Experimental results

Pb5(PO4)3Cl (pyromorphite) was studied experimentally, and its density equals 6.9 g/cm³.
HfS2 was studied experimentally, and its density equals 6 g/cm³.
TmCl3(H2O)6 was studied experimentally, and its density equals 2.6 g/cm³.
CsFe(BP3O11) (orthorhombic, calculated from X-ray cell) was studied experimentally, and its density equals 3.4 g/cm³.